Ca3UO6 by measurement -> unit cell a = 5.728 Å, b = 5.958 Å, c = 8.301 Å
UOF4 (R3m, rhombohedral) by measurement -> unit cell a = 13.22 Å, c = 5.72 Å
Rb3C60 by measurement -> unit cell a = 14.44 Å
LaCl3(H2O)7 (pseudomonoclinic A-centred cell, Z=4, 298 K) by measurement -> unit cell b = 10.7 Å
Sr(Co0.5U0.5)O3 (Fm-3m, (NH4)3FeF6 type) by measurement -> unit cell a = 8.19 Å
CuErPbS3 (orthorhombic) by measurement -> unit cell c = 10.18 Å
UO3 (powder, α, orthorhombic subcell, true cell is a multiple) by measurement -> unit cell a = 3.913 Å, b = 6.936 Å, c = 4.167 Å
BaNiO3 (powder, hexagonal BaNiO3 type, hexagonal indexing of powder pattern uncertain) by measurement -> unit cell c = 4.832 Å